In the laboratory, Ni (isotropic, unmagnetised) shows a Poisson's ratio of 0.306. According to lab measurements, Cu0.7Zn0.3 (yellow brass, nominal 70 Cu 30 Zn) has a Poisson's ratio of 0.374. According to lab measurements, Ag (298 K) has a Poisson's ratio of 0.38. In the laboratory, UO2 (ceramic, derived from measured E and G, 298 K) shows a Poisson's ratio of 0.316. According to lab measurements, Ni has a Poisson's ratio of 0.329. In the laboratory, Pd (cubic, 298 K) shows a Poisson's ratio of 0.3893. In the laboratory, Mo (polycrystal, commercial purity, 298 K) shows a Poisson's ratio of 0.32. According to lab measurements, Ca5(PO4)3F (powder, apatite, natural mineral, isotropic compact, extrapolated from high pressure to full density) has a Poisson's ratio of 0.28. In the laboratory, Fe0.9729Co0.0271 (minor C, Si, Mn, 0.27% Ni impurities, 298 K) shows a Poisson's ratio of 0.24. In the laboratory, ZnS (F-43m, polycrystal, zincblende, CVD multispectral grade) shows a Poisson's ratio of 0.318. In the laboratory, BeO (ceramic, hexagonal, 99.5% pure) shows a Poisson's ratio of 0.26. In the laboratory, SiO2 (amorphous, fused silica, 298 K) shows a Poisson's ratio of 0.17. In the laboratory, CeO2 (Fm-3m, fluorite) shows a Poisson's ratio of 0.311. In the laboratory, CoSb3 (Im-3, skutterudite, 99% dense, 298 K) shows a Poisson's ratio of 0.2. In the laboratory, Au (isotropic) shows a Poisson's ratio of 0.44. In the laboratory, Ni3Al (γ', polycrystalline average) shows a Poisson's ratio of 0.308.